{"formula": "MoSi2 (microhardness, load-dependent, approximate guide value)", "source": "experimental", "Vickers hardness [kgf/mm²]": 1290}
{"formula": "V0.968O0.032 (Im-3m, bcc α solid solution, oxygen solubility limit, interstitial oxygen)", "source": "experimental", "Vickers hardness [kgf/mm²]": 450}
{"formula": "SiO2 (amorphous, fused silica, typical value)", "source": "experimental", "Vickers hardness [kgf/mm²]": 720}
{"formula": "CoSbS (Pmn21, costibite, 15 g load)", "source": "experimental", "Vickers hardness [kgf/mm²]": 781}